Values from experiment

formula & method & density [g/cm³] \\
\hline
Ca3Fe2(SiO4)3 (andradite) & experiment & 3.9 \\
P (red, triclinic) & experiment & 2.34 \\
Al2SiO4F2 (topaz, pycnite variety) & experiment & 3.5 \\
FePO4(H2O)2 (orthorhombic, 298 K) & experiment & 2.87 \\
C (Fd-3m, diamond, X-ray density from cell) & experiment & 3.515 \\
Na2Mn(SO4)2(H2O)2 (P21/c, directly measured density) & experiment & 2.741 \\
B12P (rhombohedral) & experiment & 2.48 \\
Al2Se3 (P63mc, wurtzite) & experiment & 3.9 \\
CoSe (hexagonal) & experiment & 7.65 \\
Cu(IO3)(OH) (Pnma, salesite, measured specific gravity) & experiment & 4.77 \\
CoAs3 & experiment & 6.84 \\
Sn (α (grey tin)) & experiment & 5.76 \\